| formula | Debye temperature [K], lab-measured |
|---|---|
| Au (low-temperature limit where available, calorimetric) | 162 |
| TiN (diffraction) | 671 |
| Kr (solid) | 65 |
| AgCl (from heat capacity at T near half theta, calorimetric) | 180 |
| LiCl (from measurements near half the Debye temperature) | 420 |
| Fe2O3 (R-3c, polycrystal, α-Al2O3 type (trigonal), elastic, 298 K) | 641.2 |
| Rh (Debye fit near T = 0.3 theta, calorimetric) | 480 |
| Co2SiO4 (elastic, 300 K) | 551 |
| FeS2 (Pa-3, pyrite, calorimetric, 22 to 57 K) | 645 |
| C (Fd-3m, diamond, fit of heat capacity over whole temperature range, calorimetric) | 1860 |
| Mn (from low-temperature T^3 heat capacity, calorimetric) | 450 |
| Ag (average over temperature range of specific-heat data, calorimetric) | 215 |
| Ba (elastic) | 97 |
| Cu (Debye fit to heat capacity where Cv is about half the Dulong-Petit value, calorimetric) | 315 |
| ThO2 (overall characteristic temperature, diffraction) | 393 |
| Tl (limit T to 0 K, calorimetric) | 78 |
| Nb0.2Mo0.8 (bcc) | 461 |
| Ag (from electrical resistivity, resistivity) | 203 |
| Na (low temperature, calorimetric) | 160 |
| Hg (solid, from T-cubed law below 20 K, calorimetric) | 75 |
| CuGaS2 (I-42d, chalcopyrite, 0 K value, calorimetric) | 356 |
| Sn17Zn7P22I8 (inverse clathrate, Debye term of fit with two Einstein-like modes, calorimetric) | 240 |
| Ba8Ga16Ge30 (p-type, diffraction) | 276 |
| NiZr2 (I4/mcm, CuAl2 type) | 216 |
| Al (fcc, from elastic data, elastic) | 438 |
| La (calorimetric) | 143 |
| BN (P63/mmc, hexagonal, h-BN, calorimetric) | 598 |
| Zn (calorimetric) | 235 |
| LiBr (Fm-3m, NaCl structure, from elastic constants, zero pressure, elastic) | 246.8 |
| V (bulk value) | 380 |
| Pb (from elastic constants extrapolated to 0 K, elastic, 0 K) | 105.3 |
| Ir (low-temperature limit, calorimetric, 0 K) | 420 |